composition & method & standard entropy [J/(mol K)] \\
\hline
V (bcc, 298.15 K) & experiment & 29.708 \\